Values from experiment

composition, source, activation energy of diffusion [eV]
Bi2Se3 (for Sb), lab-measured, 1.27
"Li2SO4 (fcc, for Cd)", lab-measured, 0.43
"Ag (self-diffusion, for Ag)", lab-measured, 1.9197
"Pd (fcc, dilute limit, for D)", lab-measured, 0.206
"Na0.33Ca0.67Al1.67Si2.33O8 (plagioclase, diffusion normal to (001), for Sr, 1000 to 1348 K)", lab-measured, 2.7508
"Si (substitutional carbon, for C)", lab-measured, 2.92
"NiS (for Ni, along c, 998 to 1153 K)", lab-measured, 1.1
"GaAs (for S, 973 to 1273 K)", lab-measured, 1.63
"GaAs (film, Si delta-doped layer on (001), donor Si, for Si)", lab-measured, 2.45
"SiC (P63mc, 6H, approximate, n-type, H-implanted region with implantation damage, for H)", lab-measured, 3.5
"Ni62Sn38 (P63/mmc, B8_2, for Ni, in the basal plane)", lab-measured, 2.16
"Fe (α, for C)", lab-measured, 0.867